Measured properties

| composition | diffusion prefactor D0 [cm²/s], experimental |
|---|---|
| Cu (for Sb) | 0.34 |
| Ni (for H) | 0.005 |
| Fe (austenite, fcc, interstitial solute, for C) | 0.25 |
| Zn0.9911Ag0.0089 (for Ag, along c, 593 to 688 K) | 0.42 |